{"formula": "MgWO4 (tensor component 11, 5 to 500 kHz, along x1 axis, 298 K)", "source": "lab-measured", "static permittivity": 18}
{"formula": "KH2AsO4 (paraelectric, point group -42m, clamped (constant strain), along c)", "source": "lab-measured", "static permittivity": 19}
{"formula": "ZrO2 (film, approximate, typical of thicker ALD films)", "source": "lab-measured", "static permittivity": 20}
{"formula": "ZrO2 (film, tetragonal, as-deposited MOCVD film, average over 5 kHz to 1 MHz)", "source": "lab-measured", "static permittivity": 19}